Laboratory data

[lab-measured] Sr (fcc, 100 K): linear thermal expansion coefficient = 19.3 10⁻⁶/K
[lab-measured] TiB2 (773 K): linear thermal expansion coefficient = 8 10⁻⁶/K
[lab-measured] BaTi4O9 (300 to 1000 K): linear thermal expansion coefficient = 8.7 10⁻⁶/K
[lab-measured] SiC (ceramic, α, sintered): linear thermal expansion coefficient = 4.2 10⁻⁶/K
[lab-measured] PbTe (powder, smoothed fit to measured a(T), 150 K): linear thermal expansion coefficient = 18.7 10⁻⁶/K
[lab-measured] La10Si5.5Al0.5O26.75 (P63/m, ceramic, apatite, 90.5% dense, 1173 to 1323 K): linear thermal expansion coefficient = 8.68 10⁻⁶/K
[lab-measured] MoBe12 (polycrystal, 300 to 1255 K): linear thermal expansion coefficient = 15.1 10⁻⁶/K
[lab-measured] TiO2 (298 to 1273 K): linear thermal expansion coefficient = 7.2 10⁻⁶/K
[lab-measured] Hf (293 to 1273 K): linear thermal expansion coefficient = 5.5 10⁻⁶/K
[lab-measured] Ge (10 K): linear thermal expansion coefficient = 0.0045 10⁻⁶/K
[lab-measured] LiAlSi2O6 (spodumene, along a, 297 to 1033 K): linear thermal expansion coefficient = 3.8 10⁻⁶/K
[lab-measured] W0.752Re0.248 (bcc, composition converted from weight percent, 773 K): linear thermal expansion coefficient = 4.48 10⁻⁶/K
[lab-measured] CaFeSi2O6 (hedenbergite, along b, 297 to 1273 K): linear thermal expansion coefficient = 17.6 10⁻⁶/K
[lab-measured] Y2W3O12 (along a, 473 to 1073 K): linear thermal expansion coefficient = -9.78 10⁻⁶/K
[lab-measured] Be2C (293 to 873 K): linear thermal expansion coefficient = 10.5 10⁻⁶/K
[lab-measured] LiAlSiO4 (in the basal plane, 673 K): linear thermal expansion coefficient = 8.2 10⁻⁶/K